Laboratory data

Researchers measured Ta ((112) face) and found that its work function is 4.35 eV.
Researchers measured In2O3 (film, polycrystalline thin film) and found that its work function is 5 eV.
When As is measured, the work function is 5.11 eV.
Researchers measured Cu ((100) face) and found that its work function is 4.5 eV.